Laboratory data

- SiO2 (at 7600 nm, quartz, along c): extinction coefficient (measured) 0.03412
- PbSe (at 10600 nm, 298 K): extinction coefficient (measured) 0.0013
- Ag (film, at 400 nm, thick annealed film): extinction coefficient (measured) 1.93
- Ni (film, at 617 nm): extinction coefficient (measured) 4.02
- Si (at 15870 nm): extinction coefficient (measured) 0.000505
- SiO2 (amorphous, at 68.88 nm, glass): extinction coefficient (measured) 0.712
- GaSb (at 826.6 nm, 300 K): extinction coefficient (measured) 0.344
- Cr (at 193 nm): extinction coefficient (measured) 1.65
- TaSi2 (P6222, at 193.7 nm, C40, in the basal plane): extinction coefficient (measured) 1.883
- GaAs (at 488 nm): extinction coefficient (measured) 0.486
- MoN (film, at 632.8 nm): extinction coefficient (measured) 2.87
- Ni (at 12398 nm): extinction coefficient (measured) 45.82
- Sn (at 589 nm): extinction coefficient (measured) 5.25
- PbTe (at 165.3 nm): extinction coefficient (measured) 0.92
- InSb (at 7500 nm): extinction coefficient (measured) 0.027
- Ni (film, about 630 nm implied by the tabulated k and absorptivity): extinction coefficient (measured) 3.71